Measured properties

[measured] Al2O3 (ceramic, at 1 MHz, commercial dense alumina ceramic, 298 K): static permittivity = 9.4
[measured] Se (gray (trigonal), low frequency, along c): static permittivity = 12.2
[measured] Sr(Zn0.5W0.5)O3 (ceramic, at microwave frequency): static permittivity = 27.5
[measured] LiNbO3 (unclamped, congruent, 0.625 mol% ZrO2, along c, 298 K): static permittivity = 34.5
[measured] Al(OH)3: static permittivity = 7
[measured] RbF (Fm-3m, NaCl structure, 300 K): static permittivity = 6.5
[measured] AlN (ceramic, at 1 MHz, typical commercial ceramic, 298 K): static permittivity = 8.6
[measured] Eu2(WO4)3 (monoclinic, along c): static permittivity = 17.5
[measured] Ba(Dy0.5Ta0.5)O3 (ceramic, microwave frequency): static permittivity = 39.1
[measured] MnNb2O6 (5 to 500 kHz, along a, 298 K): static permittivity = 17.4
[measured] SiC (α, wurtzite): static permittivity = 10.2
[measured] Ag3AsS3 (proustite, constant strain (clamped), in the basal plane): static permittivity = 14.5
[measured] Ag3AsS3 (proustite, constant strain, in the basal plane): static permittivity = 14.5
[measured] Ta2O5 (film, sputtered, as-deposited): static permittivity = 24
[measured] BeO (ceramic, 99% pure, at 10 GHz, 298 K): static permittivity = 6.1
[measured] PbO: static permittivity = 22